Experimental results

compound, source, band gap [eV]
"CdTe (direct, 298 K)", experimental, 1.4